compound & method & density [g/cm³] \\
\hline
Se (hexagonal, from X-ray cell) & experiment & 4.809 \\
NaAlSi3O8 (high albite, synthetic) & experiment & 2.615 \\
NH4VO3 (relative density (water = 1)) & experiment & 2.326 \\
Er2Si2O7 (P21/c, powder, type D (monoclinic)) & experiment & 5.93 \\
Mg(NO3)2(H2O)6 (P21/c, nitromagnesite, X-ray density from cell) & experiment & 1.64 \\
BAsO4 (tetragonal) & experiment & 3.64 \\
H6Pb10Al20(PO4)12(SO4)5(OH)40(H2O)11 (orpheite, trigonal) & experiment & 3.75 \\
CrIn2S4 (Fd-3m, spinel) & experiment & 4.58 \\